Reported measurements

In the laboratory, PbTe (purest material, drift, 300 K) shows a hole mobility of 900 cm²/(V s).